Laboratory data

Researchers measured ErFeB4 (YCrB4 type, 298 K) and found that its unit cell is a = 5.861 Å, b = 11.34 Å, c = 3.377 Å.

Researchers measured K2NbOF5 (P4/nmm, tetragonal) and found that its unit cell is a = 6.12 Å, c = 8.98 Å.

Researchers measured CuTiGe and found that its unit cell is a = 6.275 Å, b = 3.818 Å, c = 7.278 Å.

When Ti0.9V0.1C0.35 (fcc) is measured, the unit cell is a = 4.284 Å.

Researchers measured Li7Sn3 (monoclinic, unique axis c, gamma 105.95 deg) and found that its unit cell is a = 9.45 Å, b = 8.56 Å, c = 4.72 Å.

Researchers measured AgInTe2 (I-42d, chalcopyrite) and found that its unit cell is a = 6.46 Å.

When K2Li2.9Na1.7Ca0.7(H2O)1.3(OH)2Be6P6O24 (P63, tiptopite) is measured, the unit cell is a = 11.655 Å, c = 4.692 Å.

Researchers measured (Ce0.4Ca0.35Sr0.25)4(Ce0.86Ca0.14)6(SiO4)6(O0.5F0.38)2 (P63/m, apatite) and found that its unit cell is a = 9.638 Å, c = 7.081 Å.